{"formula": "Si3N4 (ceramic, gas-pressure sintered at 2000 C with Y2O3-Nd2O3 additive)", "source": "lab-measured", "thermal conductivity [W/(m K)]": 122}